Measured properties

compound	heat of adsorption (measured) [kcal/mol]
C (powder, graphite, graphitized carbon black Sterling FTG, isosteric, zero coverage, for C4H10)	7.45
Pd ((111) face, for O2)	50